Laboratory data

Q: What refractive index has been measured for Nd0.05Y0.95Al3(BO3)4 (at 633 nm, along c)?
A: 1.705.

Q: What refractive index has been measured for CdS (polycrystal, at 10000 nm, 298 K)?
A: 2.23.

Task: give the experimental result for ZrSiO4 (at 589.3 nm, zircon, approximate, varies between samples, along c).
Answer: refractive index 1.968

Q: What refractive index has been measured for KH2PO4 (at 632.816 nm, relative to air, in the basal plane, 298 K)?
A: 1.5074.

Q: What refractive index has been measured for PbZrO3 (at 589 nm, least principal value)?
A: 2.16.

Task: give the experimental result for CsTiOAsO4 (at 633 nm, least principal value).
Answer: refractive index 1.8795

Q: What refractive index has been measured for NH4H2PO4 (at 546 nm, tetragonal, in the basal plane)?
A: 1.5266.

Task: give the experimental result for ZnSe (mean value).
Answer: refractive index 2.4

Q: What refractive index has been measured for Ca10(PO4)6(OH)2 (at 589 nm, hydroxyapatite, synthetic, in the basal plane)?
A: 1.651.

Q: What refractive index has been measured for Be3Al2Si6O18 (at 589 nm, beryl, emerald variety (Cr-bearing), average, along c)?
A: 1.577.

Q: What refractive index has been measured for BeAl2O4 (at 589 nm, chrysoberyl, synthetic alexandrite, least principal value)?
A: 1.742.

Q: What refractive index has been measured for (NaSiAlO4)2(H2O) (at 589 nm, orthorhombic, greatest principal value)?
A: 1.508.

Task: give the experimental result for Mg3B7O13Cl (at 589 nm, boracite, greatest principal value).
Answer: refractive index 1.67

Q: What refractive index has been measured for NH4La(SO4)2(H2O) (at 589 nm, greatest principal value)?
A: 1.62.

Task: give the experimental result for MgSiO3 (at 589 nm, enstatite, natural colorless gem, Sri Lanka, may contain minor Fe, greatest principal value).
Answer: refractive index 1.668

Q: What refractive index has been measured for Mg3Si2O5(OH)4 (at 589 nm, antigorite, natural mineral (bastite), least principal value)?
A: 1.56.

Q: What refractive index has been measured for Al2O3 (at 2300 nm, sapphire)?
A: 1.73.

Task: give the experimental result for CaSrV2O7(H2O)3 (at 589 nm, delrioite, least principal value).
Answer: refractive index 1.783

Q: What refractive index has been measured for S (at 535 nm, α, orthorhombic, middle principal value)?
A: 2.0586.

Q: What refractive index has been measured for CoSO4(H2O)7 (P21/c, at 589 nm, bieberite, synthetic, least principal value)?
A: 1.4748.

Task: give the experimental result for Bi12GeO20 (at 633 nm).
Answer: refractive index 2.53

Q: What refractive index has been measured for NaPO3(H2O)2 (at 589 nm, in the basal plane)?
A: 1.441.

Q: What refractive index has been measured for P (at 589 nm, hexagonal, in the basal plane)?
A: 2.72.

Q: What refractive index has been measured for TiO2 (P42/mnm, at 589 nm, rutile, natural crystal, relative to air, in the basal plane)?
A: 2.6158.